{"formula": "Eu3Ga5O12 (Ia-3d, garnet, 298 K)", "source": "experimental", "static permittivity": 12.61}